Measured properties

According to lab measurements, (NH4)2O(Al2O3)3(SO3)4(H2O)6 has a standard entropy of 687 J/(mol K).
According to lab measurements, KAl(SO4)2 has a standard entropy of 204.47 J/(mol K).
According to lab measurements, Na (Im-3m, bcc, 298 K) has a standard entropy of 51.1 J/(mol K).
According to lab measurements, InAs (298 K) has a standard entropy of 75.701 J/(mol K).
According to lab measurements, MoO2 (P21/c, 298 K) has a standard entropy of 46.28 J/(mol K).
According to lab measurements, CuF2(H2O)2 (298 K) has a standard entropy of 151.4 J/(mol K).
In the laboratory, BeCl2 (298.15 K) shows a standard entropy of 75.8 J/(mol K).
According to lab measurements, ZrBr4 (Pa-3, cubic, 298 K) has a standard entropy of 224.7 J/(mol K).
According to lab measurements, Ni (298 K) has a standard entropy of 29.81 J/(mol K).
According to lab measurements, Ba(BrO3)2 (298 K) has a standard entropy of 243 J/(mol K).
According to lab measurements, Li2TiO3 (A, 298 K) has a standard entropy of 91.76 J/(mol K).
According to lab measurements, Er (P63/mmc, A3 (hcp), 298 K) has a standard entropy of 73.14 J/(mol K).
In the laboratory, Ca2Al2SiO7(H2O)7 (AFm, 298 K) shows a standard entropy of 487.6 J/(mol K).
In the laboratory, AgBr (Fm-3m, rock-salt, 298 K) shows a standard entropy of 107.1 J/(mol K).
According to lab measurements, MgV2O6 (298 K) has a standard entropy of 160.67 J/(mol K).
In the laboratory, NdB6 (298 K) shows a standard entropy of 103.45 J/(mol K).
In the laboratory, CuF2 (298.15 K) shows a standard entropy of 77.452 J/(mol K).
According to lab measurements, NaBH4 (298 K) has a standard entropy of 101 J/(mol K).
In the laboratory, KClO4 (298.15 K) shows a standard entropy of 151 J/(mol K).
In the laboratory, FeBr3 shows a standard entropy of 174 J/(mol K).
According to lab measurements, Mg (298 K) has a standard entropy of 32.51 J/(mol K).
In the laboratory, CeC2 (I4/mmm, C11, 298.15 K) shows a standard entropy of 84.1 J/(mol K).
In the laboratory, AgF (298 K) shows a standard entropy of 84 J/(mol K).
According to lab measurements, Al (Fm-3m, fcc, 298.15 K) has a standard entropy of 28.33 J/(mol K).